Co2SiO4 (orthorhombic) was studied experimentally, and its formation enthalpy equals -1410 kJ/mol.